- C70 (monoclinic, 185 K): pressure derivative of the bulk modulus (experimental) 14
- RbMnF3 (perovskite, adiabatic): pressure derivative of the bulk modulus (experimental) 4.92